Experiments find that La0.8Rh4P12 (Im-3, powder, filled skutterudite, Murnaghan-Birch fit with B0' = 7.9294) has a bulk modulus of 126 GPa.